CaLa₂S₄ is a semiconductor. Its forbidden gap is about 2.7 eV. How wide is the forbidden gap in Li₂BaGeS₄? It's 3.66 eV.